SrSnO3's gap is around 4.16 eV.

The gap of HgSn is 0 eV, as it is metallic.